## CdS (hexagonal, 298 K)
Experimental results
elastic constant C55: 15 GPa

## CaAl2Si2O8 (anorthite, 298 K)
Experimental results
elastic constant C55: 40 GPa

## Co2SiO4 (300 K)
Experimental results
elastic constant C55: 64 GPa

## CoSO4(H2O)7 (monoclinic, unique axis along z)
Experimental results
elastic constant C55: 10 GPa

## AlN (P63mc, wurtzite)
Experimental results
elastic constant C55: 125 GPa

## Al2BeO4 (chrysoberyl, 298 K)
Experimental results
elastic constant C55: 146 GPa

## Mg1.84Fe0.15SiO4 (olivine)
Experimental results
elastic constant C55: 78 GPa

## NaMgF3 (orthorhombic perovskite, 298 K)
Experimental results
elastic constant C55: 45 GPa

## MgSO4(H2O)7 (orthorhombic, 298 K)
Experimental results
elastic constant C55: 16 GPa

## Mg2SiO4 (forsterite (olivine))
Experimental results
elastic constant C55: 81 GPa

## SnF2 (monoclinic, Cartesian axes 1 along a, 2 along b, 293 K)
Experimental results
elastic constant C55: 13 GPa